GaK(SO4)2(H2O)12 (Pa-3, at 589 nm, alum) by measurement -> refractive index 1.4653
KAlSi3O8 (at 589 nm, orthoclase, single value for birefringent crystal) by measurement -> refractive index 1.52
Mg3(PO4)2(H2O)8 (C2/c, at 589 nm, bobierrite, least principal value) by measurement -> refractive index 1.51
Bi4(GeO4)3 by measurement -> refractive index 2.07